formula & method & unit cell \\
\hline
Lu3Fe5O12 (Ia-3d, garnet) & experiment & a = 12.277 Å \\
GeTe (Fm-3m, cubic rock-salt) & experiment & a = 6 Å \\
PtGa2 (Fm-3m, fluorite type) & experiment & a = 5.923 Å \\
Mg2SiO4 (forsterite) & experiment & a = 4.78 Å, b = 10.28 Å, c = 6 Å \\
EuS (Fm-3m, cubic, 298.15 K) & experiment & a = 5.968 Å \\
Gd6WO12 (cubic) & experiment & a = 10.74 Å \\
FeB29.5 (R-3m, β-rhombohedral) & experiment & a = 10.97 Å, c = 23.88 Å \\
NaErSe2 (R-3m, NaFeO2 type) & experiment & a = 4.091 Å, c = 20.8 Å \\
Mg14P14Pt72 (P4/mmm, powder, AsPd5Tl type) & experiment & a = 3.858 Å, c = 6.86 Å \\
Fe (Im-3m, α (bcc), 1185 K) & experiment & a = 2.892 Å \\
AgCNO (orthorhombic) & experiment & a = 3.864 Å, b = 10.722 Å, c = 5.851 Å \\
BiPd (orthorhombic) & experiment & a = 7.203 Å, b = 8.707 Å, c = 10.662 Å \\
HfF4 (monoclinic ZrF4 type, body-centred I2/c setting) & experiment & a = 9.48 Å, b = 9.86 Å, c = 7.63 Å \\
CePt2Ge2 (I4/mmm, CeAl2Ga2 type) & experiment & a = 4.4 Å, c = 9.87 Å \\
Cu3PSe4 (powder, orthorhombic) & experiment & a = 7.7 Å, b = 6.7 Å, c = 6.396 Å \\
SiO2 (quartz, 298 K) & experiment & a = 4.913 Å, c = 5.405 Å \\
Al4.8Si1.2O9.6 (mullite, approximate, average structure) & experiment & a = 7.6 Å, b = 7.7 Å, c = 2.9 Å \\
Pu (monoclinic (α)) & experiment & a = 6.183 Å, b = 4.822 Å, c = 10.963 Å \\
CaSn(BO3)2 (R-3, nordenskioldite, dolomite type) & experiment & a = 4.858 Å, c = 16.08 Å \\
CeBiSe3 (cubic) & experiment & a = 8.81 Å \\
Cu3P (DO21 type) & experiment & a = 6.95 Å, c = 7.12 Å \\
VCl3 (hexagonal, 298 K) & experiment & a = 6.045 Å, c = 17.45 Å \\
Co(NH3)6(BF4)3 (J2_1 or related cubic structure) & experiment & a = 11.23 Å \\
YBa2Cu2.95Ni0.05O6.94 (ceramic, as-synthesized, slow cooled in O2) & experiment & a = 3.822 Å, b = 3.885 Å, c = 11.683 Å \\
Ni5P2 (P-3) & experiment & a = 13.22 Å, c = 24.622 Å \\
K2SrNi(NO2)6 (J2_1 or related) & experiment & a = 10.51 Å \\
Xe (fcc) & experiment & a = 6.25 Å \\
Ba0.7Sr0.3TiO3 (ceramic, tetragonal perovskite, 298 K) & experiment & a = 3.968 Å, c = 3.974 Å \\
Sm2Fe23B3 (metastable cubic phase) & experiment & a = 14.06 Å \\
Pb4(CO3)Cl6(H2O) (barstowite) & experiment & a = 4.218 Å, b = 9.18 Å, c = 16.673 Å \\
Li3Sb (α) & experiment & a = 4.71 Å, c = 8.326 Å \\
Cr4(OH)6(NH3)12Br6(H2O)2 & experiment & a = 22.58 Å, b = 13.93 Å, c = 10 Å \\